Laboratory data

| formula | density [g/cm³], experimental |
|---|---|
| Ca5Si6O17(H2O) (tobermorite) | 2.7 |
| SnO | 6.2 |
| CsCdNdTe3 (orthorhombic, X-ray density) | 5.6 |
| IrGe1.5S1.5 (skutterudite-type, ordered anions, 298 K) | 8.1 |
| Na6Cu8Sn3Se13 (cubic, calculated from X-ray cell) | 4.3 |
| Au (mineral gold) | 19 |
| BGe0.3Mo1.7 (Fddd, Mg2Cu type) | 9.3 |
| NH4Cr(SO4)2(H2O)12 (specific gravity) | 1.7 |
| Ga (293 K) | 5.9 |
| Pb2As2S5 (P21/m, dufrenoysite) | 5.5 |
| K2S2O7 (298 K) | 2.5 |
| Mo2C (β, orthorhombic) | 9.2 |